Task: give the experimental result for Na2CO3(H2O)10 (85 to 290 K).
Answer: volume thermal expansion coefficient 156.3 10⁻⁶/K